Reported measurements

Cs2Ca2V10O28(H2O)10 was studied experimentally, and its density equals 3.04 g/cm³.

As measured, Fe5(H2O)4(PO4H)2(PO4)2 (C2/c, hureaulite, X-ray density) is found to have a density of 3.327 g/cm³.

BaSi2O5 (Pnma, sanbornite) was studied experimentally, and its density equals 3.712 g/cm³.

As measured, SrCo0.5U0.5O3 (perovskite, from unit-cell volume) is found to have a density of 6.868 g/cm³.